Measurements on Ce2LiGe6 (powder, La2AlGe6 type, mS36) yield a unit cell of a = 8.19 Å, b = 8.74 Å, c = 10.83 Å.
Measurements on Ni2Ge (P63/mmc, NiAs type) yield a unit cell of a = 3.95 Å, c = 5.04 Å.
By experiment, one obtains for SnTi2S5 (orthorhombic) a unit cell of a = 22.8 Å, b = 5.81 Å, c = 35.13 Å.
By experiment, one obtains for AgAl11O17 (P63/mmc, powder, β-alumina, 4.2 K) a unit cell of a = 5.59 Å, c = 22.51 Å.
By experiment, one obtains for SrNiF4 (BaZnF4 type) a unit cell of a = 5.65 Å, b = 14.44 Å, c = 3.94 Å.
By experiment, one obtains for KAlSi3O8 (orthoclase) a unit cell of a = 8.56 Å, b = 13 Å, c = 7.19 Å.
Measurements on Li2U3O10 (monoclinic) yield a unit cell of a = 6.82 Å, b = 18.91 Å, c = 7.3 Å.
By experiment, one obtains for Y6MnGe2S14 (hexagonal) a unit cell of a = 9.8 Å.
Measurements on TlYSe2 (R-3m, α-NaFeO2 type) yield a unit cell of a = 4.2 Å, c = 23.26 Å.
By experiment, one obtains for XeFRuF6 (monoclinic) a unit cell of a = 7.99 Å, b = 11.09 Å, c = 7.25 Å.
By experiment, one obtains for Gd3Fe28.36Ti0.64 (Nd3(Fe,Ti)29 type) a unit cell of a = 10.62 Å, b = 8.51 Å, c = 9.7 Å.
By experiment, one obtains for Mg1.04Fe1.94V0.02O4 (Fd-3m, ceramic, spinel, slowly cooled at 10 C/h) a unit cell of a = 8.37 Å.
Measurements on Mo4O11 (orthorhombic) yield a unit cell of a = 24.4 Å, b = 5.45 Å, c = 6.72 Å.
By experiment, one obtains for Mg3Si4O10(OH)2 (talc, monoclinic) a unit cell of a = 5.28 Å, b = 9.15 Å, c = 18.9 Å.
Measurements on Al9N7O3 (27R) yield a unit cell of a = 3.08 Å.
By experiment, one obtains for MnFe4(PO4)3(OH)5 (frondellite) a unit cell of a = 13.89 Å, b = 17.01 Å, c = 5.21 Å.
Measurements on Cr(NH3)6MnF6 (Pa-3) yield a unit cell of a = 10.06 Å.
Measurements on FeOOH (I4/m, akaganeite, β) yield a unit cell of a = 10.48 Å, c = 3.02 Å.
By experiment, one obtains for PbZnP2O7 (form I, alpha-Ca2P2O7 type) a unit cell of b = 8.29 Å, c = 12.85 Å.
By experiment, one obtains for LuGaCoO4 (R-3m, (1,1)-type) a unit cell of a = 3.4 Å.
By experiment, one obtains for La4Ba2Cu2O10 (P4/mbm, 422 phase, tetragonal) a unit cell of a = 6.84 Å, c = 5.86 Å.
By experiment, one obtains for U4O9 (I-43d) a unit cell of a = 21.73 Å.
By experiment, one obtains for ZrCl3 (powder, hexagonal) a unit cell of a = 6.36 Å, c = 6.14 Å.
By experiment, one obtains for GdPS (orthorhombic GdPS type) a unit cell of a = 5.41 Å, b = 5.37 Å, c = 16.76 Å.
Measurements on Mg(OH)2 (P-3m1, C6 type (CdI2)) yield a unit cell of a = 3.14 Å, c = 4.76 Å.
By experiment, one obtains for FeAs2 (loellingite, 298 K) a unit cell of b = 5.98 Å.
By experiment, one obtains for FeBr2 (P-3m1, CdI2 type) a unit cell of a = 3.78 Å.
By experiment, one obtains for SmS (Fm-3m, rocksalt, semiconducting phase) a unit cell of a = 5.97 Å.
By experiment, one obtains for ZnNd2S4 (I-43d, Th3P4 type) a unit cell of a = 8.6 Å.
By experiment, one obtains for Er2(OH)5NO3(H2O)1.5 (powder, monoclinic, approximate value) a unit cell of a = 7.1 Å, b = 12.7 Å, c = 18.8 Å.
By experiment, one obtains for Al7Cu2Fe (tetragonal) a unit cell of a = 6.34 Å, c = 14.87 Å.
By experiment, one obtains for MoC (hexagonal, 12-atom cell) a unit cell of a = 3.01 Å, c = 14.61 Å.